- Nb3Sn (Pm-3n, polycrystal, A15, doped with 0.3 at.% Zr, 300 K): Young's modulus (experimental) 150 GPa